Reported measurements

[measured] InTlSiS4 (orthorhombic): density = 4.4 g/cm³
[measured] MgNH4Cl3(H2O)6 (given as specific gravity): density = 1.5 g/cm³
[measured] Al (0 K): density = 2.7 g/cm³
[measured] Ca2B5O9Cl(H2O) (Cc, hilgardite-4M, from cell): density = 2.7 g/cm³